{"formula": "GaN (5 nm metal film, annealed 450 C in N2, with Cr)", "source": "measured", "Schottky barrier for electrons [eV]": 0.29}
{"formula": "Si ((111) face, flat-band barrier, vacuum-cleaved surface, with Ag)", "source": "measured", "Schottky barrier for electrons [eV]": 0.79}
{"formula": "Al2O3 (film, oxide by thermal oxidation in air at 300 C, with Al)", "source": "measured", "Schottky barrier for electrons [eV]": 2.45}
{"formula": "GaN (n-type, ideality factor 1.04, with Cu)", "source": "measured", "Schottky barrier for electrons [eV]": 1.15}
{"formula": "Si ((111) face, Pb on Si(111) (root3 x root3)R30 surface, with Pb)", "source": "measured", "Schottky barrier for electrons [eV]": 0.9}
{"formula": "Si ((110) face, n-type; epitaxial NiSi2, interface faceted into {111} planes; approximate, with NiSi2)", "source": "measured", "Schottky barrier for electrons [eV]": 0.65}
{"formula": "SiC (P63mc, (0001) face, 6H, n-type, Si-terminated face, epitaxial Ti, as-deposited, with Ti)", "source": "measured", "Schottky barrier for electrons [eV]": 0.88}
{"formula": "GaP (with Mo, 300 K)", "source": "measured", "Schottky barrier for electrons [eV]": 1.13}